Reported measurements

Fe3N (trigonal) was studied experimentally, and its unit cell equals a = 4.716 Å, c = 4.394 Å.
CdCr2Se4 (Fd-3m, spinel) was studied experimentally, and its unit cell equals a = 10.721 Å.
Na2SO4 (Na2SO4(I) type, high-temperature hexagonal phase) was studied experimentally, and its unit cell equals a = 5.405 Å, c = 7.215 Å.
Lu2OsB6 (powder, Y2ReB6 type) was studied experimentally, and its unit cell equals a = 9.033 Å, b = 11.411 Å, c = 3.584 Å.